Pb7Sb8S19 is a semiconductor. Its energy gap is about 1.4 eV.

Take the energy gap of Ca2Pb to be around 0.46 eV.